Laboratory data

According to lab measurements, RbMnF3 has a volume thermal expansion coefficient of 57 10⁻⁶/K.

In the laboratory, Ga (three times linear coefficient) shows a volume thermal expansion coefficient of 55 10⁻⁶/K.

According to lab measurements, Na (293 K) has a volume thermal expansion coefficient of 212 10⁻⁶/K.

In the laboratory, AgCl (mean over range, 293 to 423 K) shows a volume thermal expansion coefficient of 103 10⁻⁶/K.

In the laboratory, Sn (three times linear coefficient) shows a volume thermal expansion coefficient of 71 10⁻⁶/K.

In the laboratory, H2O (ice I, bulk ice, averaged and smoothed data, 100 K) shows a volume thermal expansion coefficient of 39 10⁻⁶/K.

According to lab measurements, MgO (Fm-3m, rock salt, 293 K) has a volume thermal expansion coefficient of 30.9 10⁻⁶/K.

According to lab measurements, Mg2SiO4 (olivine (forsterite), 293 K) has a volume thermal expansion coefficient of 24 10⁻⁶/K.

In the laboratory, Ca0.015Mg0.305Fe0.68SiO3 (clinohypersthene, 293 to 973 K) shows a volume thermal expansion coefficient of 32.7 10⁻⁶/K.

According to lab measurements, TaVO5 (Pnma, orthorhombic, 293 to 873 K) has a volume thermal expansion coefficient of -8.92 10⁻⁶/K.

According to lab measurements, RbMnF3 (Pm-3m, cubic perovskite, 300 K) has a volume thermal expansion coefficient of 57 10⁻⁶/K.

According to lab measurements, KClO3 (mean over range, 78 to 195 K) has a volume thermal expansion coefficient of 130 10⁻⁶/K.